formula	formation enthalpy (measured) [kJ/mol]
Fe0.947O (Fm-3m, wüstite, 298.15 K)	-266.9
Na2WO4 (298.15 K)	-1544.7
BaO (298 K)	-559
VOCl (298.15 K)	-607
BeCl2 (298 K)	-496
Rb2O2 (298 K)	-478.66
Cu(ClO4)2(H2O)6 (monoclinic)	-1915
Co3N	8.1